Zn2SiO4 (Mn-doped phosphor) | measured | band gap 5.5 eV
EuSe (Fm-3m, halite, 298 K) | measured | band gap 1.8 eV
Cu2ZnSiS4 (orthorhombic, wurtzite-derived) | measured | band gap 3.2 eV
AlP (F-43m, zincblende, indirect, 298 K) | measured | band gap 2.4 eV
AlP (cubic, indirect, 4.2 K) | measured | band gap 2.5 eV
Si (crystalline) | measured | band gap 1.1 eV
Al2O3 (film, plasma oxidation of Al, XPS) | measured | band gap 7.0 eV
CdGa2Se4 (I-4, direct, no indirect transitions seen, optical absorption) | measured | band gap 2.2 eV
AgInTe2 | measured | band gap 1.0 eV
In0.35Ga0.65N (film, n-type, corrected for Fermi energy using interpolated electron mass, resonant Raman scattering, 298 K) | measured | band gap 1.9 eV
NaSn0.5Mn0.5S2 (trigonal) | measured | band gap 0.7 eV
BiOI (P4/nmm, matlockite, approximate value) | measured | band gap 1.7 eV
Ga0.41In0.59Sb (ESR and optical, 300 K) | measured | band gap 0.3 eV
(CuAg)0.15In0.3Zn1.4S2 | measured | band gap 1.9 eV
Ga2O3 (probably optical gap) | measured | band gap 4.6 eV
FeAsSe (P21/c, ceramic, arsenopyrite type, thermal gap, from data at 600-900 K, resistivity versus temperature) | measured | band gap 0.6 eV